Values from experiment

In the laboratory, Rh (labelled c_v in source, 293 K) shows a heat capacity of 25.5 J/(mol K). In the laboratory, Nd (hexagonal, 293 K) shows a heat capacity of 27.2 J/(mol K). In the laboratory, Mg (mean over the temperature range, 293 to 373 K) shows a heat capacity of 25.34 J/(mol K). According to lab measurements, CoO (298 K) has a heat capacity of 55 J/(mol K). According to lab measurements, Re (300 K) has a heat capacity of 24.9 J/(mol K). In the laboratory, Pb2SiO4 (298 K) shows a heat capacity of 137.2 J/(mol K). According to lab measurements, Ta (Im-3m, bcc) has a heat capacity of 25.5 J/(mol K). According to lab measurements, S (rhombic, 273 to 373 K) has a heat capacity of 23.1 J/(mol K).